- Ti3AlC2 (polycrystal): unit cell (lab-measured) a = 3.07 Å, c = 18.58 Å